Laboratory data

CaSO4(H2O)2 was studied experimentally, and its elastic constant C22 equals 62.7 GPa.
Mg0.845Fe0.155SiO3 (bronzite (orthopyroxene), 84.5 percent MgSiO3) was studied experimentally, and its elastic constant C22 equals 165 GPa.
As measured, SiO2 (quartz, rotated AT-cut plate axes, not standard crystal axes) is found to have an elastic constant C22 of 129.66 GPa.
As measured, BaSO4 (barite, 298 K) is found to have an elastic constant C22 of 78.42 GPa.
Ga (orthorhombic, adiabatic, 273 K) was studied experimentally, and its elastic constant C22 equals 87.6 GPa.
As measured, U (orthorhombic, 293 K) is found to have an elastic constant C22 of 199.83 GPa.